Q: What elastic constant C44 has been measured for ZnO (P63mc, zincite, 298 K)?
A: 42.47 GPa.

Task: give the experimental result for NaI (adiabatic, extrapolated to 0 K from 180-300 K, 0 K).
Answer: elastic constant C44 7.77 GPa

Q: What elastic constant C44 has been measured for Ne (fcc, 24 K)?
A: 0.63 GPa.

Task: give the experimental result for NaCl.
Answer: elastic constant C44 13.4 GPa

Q: What elastic constant C44 has been measured for ZnTe (cubic)?
A: 30.8 GPa.

Task: give the experimental result for MgO (adiabatic, 296 K).
Answer: elastic constant C44 155.89 GPa

Q: What elastic constant C44 has been measured for KCl (293 K)?
A: 6.2 GPa.

Q: What elastic constant C44 has been measured for Zr0.92Y0.16O2.08 (Fm-3m, cubic, ZrO2 with 8 mol% Y2O3)?
A: 56 GPa.

Task: give the experimental result for LiTaO3 (298 K).
Answer: elastic constant C44 94 GPa

Task: give the experimental result for MgO (periclase, 873 K).
Answer: elastic constant C44 148.6 GPa

Task: give the experimental result for CaF2.
Answer: elastic constant C44 34 GPa

Q: What elastic constant C44 has been measured for V (cubic, 150 K)?
A: 44.18 GPa.

Task: give the experimental result for NaCN (γ).
Answer: elastic constant C44 0.33 GPa

Q: What elastic constant C44 has been measured for NaCl (cubic, adiabatic, 298 K)?
A: 12.7 GPa.

Task: give the experimental result for LiBr (Fm-3m, rock salt).
Answer: elastic constant C44 19.1 GPa

Task: give the experimental result for Kr (Fm-3m, fcc, adiabatic, low temperature).
Answer: elastic constant C44 2.7 GPa

Task: give the experimental result for MgO (periclase, 293 K).
Answer: elastic constant C44 157.5 GPa

Q: What elastic constant C44 has been measured for Be (hcp)?
A: 162.5 GPa.

Task: give the experimental result for Si0.50Ge0.50 (film, 80 Å film on Si(100), fitted, 298 K).
Answer: elastic constant C44 67.3 GPa

Q: What elastic constant C44 has been measured for CdTe (cubic, 300 K)?
A: 20.44 GPa.

Task: give the experimental result for Ag0.9647Zn0.0353.
Answer: elastic constant C44 45.77 GPa

Q: What elastic constant C44 has been measured for Fe2O3 (R-3c, hematite, sample quality questionable, 298 K)?
A: 85 GPa.

Task: give the experimental result for S (α-S).
Answer: elastic constant C44 8.27 GPa

Task: give the experimental result for W (bcc, 298 K).
Answer: elastic constant C44 151 GPa